Reported measurements

[measured] Ga: density = 5.9 g/cm³
[measured] SmI2 (P21/c): density = 5.5 g/cm³
[measured] (NH4)2S2O3 (monoclinic, 298 K): density = 1.7 g/cm³
[measured] MgCO3 (magnesite, given as specific gravity): density = 3 g/cm³